Values from experiment

| compound | unit cell, measured |
|---|---|
| TaN (hcp) | a = 5.2 Å, c = 2.9 Å |
| Mg(ClO2)2(H2O)6 (P42mc) | a = 7.471 Å, c = 9.98 Å |
| NdCo2B2 (I4/mmm, 298 K) | a = 3.594 Å |
| Sb2Te3 (hexagonal) | a = 4.24 Å |